Experiments find that Ti0.56Cr0.44 (bcc, congruent melting of solid solution) has a melting point of 1412 °C.

Experiment gives PuF6 a melting point of 50 °C.

Experiments find that Cu2SnS3 (congruent, approximate) has a melting point of 856 °C.

Experiments find that LiClO3 has a melting point of 125 °C.

Experiments find that Ca2Al2SiO7 (gehlenite) has a melting point of 1595 °C.

Experiments find that In2S3 has a melting point of 1100 °C.

Experiment gives AgI (β (high-temperature form)) a melting point of 558 °C.

Experiment gives NaClO3 a melting point of 248 °C.